Measured properties

composition & method & refractive index \\
\hline
Se (film, approximate, infrared antireflection coating) & experiment & 2.6 \\
CaBa(CO3)2 (at 589 nm, alstonite, natural, 4.25 wt% SrO, least principal value) & experiment & 1.5 \\
Sm2Si2O7 (at 589 nm, greatest principal value) & experiment & 1.8 \\
Al2Si4O10(OH)2 (at 589 nm, pyrophyllite, greatest principal value) & experiment & 1.6 \\
Ba0.54Sr0.46Nb2O6 (at 532.1 nm, in the basal plane) & experiment & 2.4 \\
Mg2B12O20(H2O)15 (R-3c, at 589 nm, macallisterite, in the basal plane) & experiment & 1.5 \\
CdO (cubic, lithium line) & experiment & 2.5 \\
Ca2SiO4 (at 589 nm, β (larnite), monoclinic, least principal value) & experiment & 1.7 \\
LiF (at 6000 nm) & experiment & 1.3 \\
Na2SO4(H2O)10 (at 589 nm, greatest principal value, 298 K) & experiment & 1.4 \\
ThO2 (film, at 2000 nm) & experiment & 1.8 \\
FeO(OH) (Pnma, at 589 nm, goethite, middle principal value) & experiment & 2.4 \\